In the laboratory, Si (fracture surface energy, in liquid N2, 77 K) shows a surface energy of 1.8 J/m².
In the laboratory, BaF2 (fracture surface energy, in liquid N2, 77 K) shows a surface energy of 0.3 J/m².